Reported measurements

- S (eps11, at 0.1-1 kHz, along a, 298 K): static permittivity (experimental) 3.75
- Ca2Al2Si3O10(OH)2 (prehnite): static permittivity (experimental) 6.5
- TiO2 (P42/mnm, rutile, at 75 cm wavelength, along c): static permittivity (experimental) 173
- Ba3Ti5Nb6O28 (ceramic, at 5.4 GHz): static permittivity (experimental) 41
- ErFeO3 (orthoferrite, at 377 GHz, along c, 300 K): static permittivity (experimental) 26.2
- SrTiO3 (perovskite, 4 K): static permittivity (experimental) 22500
- CaAl2Si2O8 (anorthite, at 50 Hz): static permittivity (experimental) 6.9
- CaSnO3 (ceramic, perovskite, at 1 MHz, 293 K): static permittivity (experimental) 14
- PbZn0.25Mn0.25Nb0.5O3 (ceramic, cubic perovskite, approximate value, 163 K): static permittivity (experimental) 50
- Ba2Nd4Ti6Ta4O30 (ceramic, tungsten bronze, at 1 MHz, 298 K): static permittivity (experimental) 140
- SrSO4 (celestite, along a): static permittivity (experimental) 7.7
- GaAs (at 100 MHz): static permittivity (experimental) 13
- La3Ga5.5Nb0.5O14 (Ca3Ga2Ge4O14 type, along c): static permittivity (experimental) 79
- SrTiO3 (ceramic, at microwave frequency): static permittivity (experimental) 290
- (Pb0.5Ca0.5)0.98Nd0.02(Fe0.5Nb0.5)O3 (ceramic, at microwave frequency): static permittivity (experimental) 110
- Y3Fe5O12 (polycrystal, garnet, at 9 GHz, 293 K): static permittivity (experimental) 16.7